Mg (293 K) by measurement -> heat capacity 24.84 J/(mol K)
C (Fd-3m, diamond, standard conditions) by measurement -> heat capacity 6.03 J/(mol K)
ZnSe by measurement -> heat capacity 51.4 J/(mol K)
Mo (mean over the range, 273 to 373 K) by measurement -> heat capacity 24.9 J/(mol K)
Cr3C2 (298 K) by measurement -> heat capacity 98 J/(mol K)
Ta2H (on rising side of transition peak near 305 K, 297.12 K) by measurement -> heat capacity 84.9 J/(mol K)
Na2O (298 K) by measurement -> heat capacity 69.1 J/(mol K)
Se (mean over 0 to 100 °C, 273 to 373 K) by measurement -> heat capacity 26.8 J/(mol K)
GaAs (273.2 K) by measurement -> heat capacity 45.86 J/(mol K)
MgB4 (powder, 298.15 K) by measurement -> heat capacity 70.333 J/(mol K)
Sb (300 K) by measurement -> heat capacity 25.6 J/(mol K)
V3B4 (298 K) by measurement -> heat capacity 119.01 J/(mol K)
Ta (mean over 0-100 °C, 273 to 373 K) by measurement -> heat capacity 25.3 J/(mol K)
Ni (99.9% pure, 293 K) by measurement -> heat capacity 26.15 J/(mol K)
CuSO4(H2O)5 (mean over the temperature range, 273 to 293 K) by measurement -> heat capacity 281 J/(mol K)
CuFeS2 (chalcopyrite, 288 to 372 K) by measurement -> heat capacity 99.12 J/(mol K)